Laboratory data

Al (electrical conductivity, 298 K) | lab-measured | resistivity 2.65 μΩ cm
Mo (residual resistivity subtracted, 100 K) | lab-measured | resistivity 1 μΩ cm